Measured properties

| compound | formation enthalpy [kJ/mol], experimental |
|---|---|
| Pt2Si | -213.4 |
| AlOOH (boehmite, 298.15 K) | -990.4 |
| CsBO2 (298.15 K) | -976.8 |
| CaCl2 (298 K) | -795.4 |
| Mg2FeH6 | -247.2 |
| Al(NO3)3(H2O)6 (298 K) | -2851 |
| MnWO4 (298 K) | -1305.4 |
| CuCl2 (298 K) | -218 |